Values from experiment

Experiment gives Si (intrinsic conductivity at the diffusion temperature, for Mn, 1173 K) a solid solubility of 6.8e+13 per cm³.
Experiment gives Si (at the melting point, for O, 1687 K) a solid solubility of 2e+18 per cm³.
Experiment gives Si (for Sb, 1264 K) a solid solubility of 4.05e+19 per cm³.
Experiment gives GeTe (low-temperature modification, approximate value, for Cu, 473 K) a solid solubility of 5.6e+20 per cm³.
Experiment gives SiC (P63mc, 6H, maximum, above 2500 C, for In) a solid solubility of 9.5e+16 per cm³.
Experiments find that Si (intrinsic silicon, for Co, 973 K) has a solid solubility of 4e+11 per cm³.
Experiment gives InP (maximum, for Cd, 1073 K) a solid solubility of 6.8e+19 per cm³.
Experiments find that Si (for Cu, 1273 K) has a solid solubility of 5e+17 per cm³.
Experiments find that Si (doped with 2e19 cm-3 As, for Mn, 1311 K) has a solid solubility of 8.9e+14 per cm³.
Experiment gives Si (for O, 1667 K) a solid solubility of 2.6e+18 per cm³.
Experiment gives Si (for In, 1373 K) a solid solubility of 8e+16 per cm³.
Experiments find that Si (interstitial oxygen, from Arrhenius fit to measured data, for O, 1686 K) has a solid solubility of 1.7e+18 per cm³.